Measured properties

BaVS3 (P63/mmc, hexagonal) | experimental | density 4.28 g/cm³
ZrSiO4 (zircon, specific gravity, high type) | experimental | density 4.7 g/cm³
Cu2GeS3 (tetragonal, low-temperature allotrope, 300 K) | experimental | density 4.43 g/cm³
(NH4)3H(SO4)2 (letovicite, artificial) | experimental | density 1.83 g/cm³
CaNi(OH)(AsO4) (P212121, nickelaustinite) | experimental | density 4.27 g/cm³
Cs3VCl6(H2O)4 (Immm) | experimental | density 2.74 g/cm³
Ba3GeO5 (tetragonal) | experimental | density 5.79 g/cm³
ZnTe (F-43m, zincblende) | experimental | density 5.64 g/cm³